Measured properties

## SnNb5Se9 (powder, non-superconducting sample, for Sn, 80 K)
Measured results
quadrupole splitting: 0.36 mm/s

## NiFeAlO4 (Fd-3m, spinel, for Fe, 534 K)
Measured results
quadrupole splitting: 0.53 mm/s

## CaZrTi1.6Nb0.2Fe0.2O7 (polycrystal, zirconolite, octahedral Fe site, for Fe, 298 K)
Measured results
quadrupole splitting: 0.81 mm/s

## (Fe0.05Ni0.95)21Sn2B6 (Fm-3m, polycrystal, τ, site 2, as cast, nominal composition, for Fe)
Measured results
quadrupole splitting: 0.17 mm/s

## MnFeF5(H2O)2 (Fe3+ site, for Fe, 295 K)
Measured results
quadrupole splitting: 0.57 mm/s

## Fe2O3 (α (hematite), for Fe, 298 K)
Measured results
quadrupole splitting: 0.24 mm/s

## SnS (for Sn, 295 K)
Measured results
quadrupole splitting: 1.1 mm/s

## FeTiO3 (just above magnetic transition temperature, for Fe)
Measured results
quadrupole splitting: 1.1 mm/s

## La2CuO4 (ceramic, orthorhombic, dilute 57Fe probe on Cu site, for Fe, 298 K)
Measured results
quadrupole splitting: 1.6 mm/s

## SnO (film, α, annealed at 200 C, film also contains SnO2 and Sn, for Sn, 295 K)
Measured results
quadrupole splitting: 1.4 mm/s

## FeSb2S4 (berthierite, for Fe, 80 K)
Measured results
quadrupole splitting: 3.6 mm/s

## Ge0.33Te0.67 (amorphous, film, mean value, as-sputtered, for Te)
Measured results
quadrupole splitting: 7.8 mm/s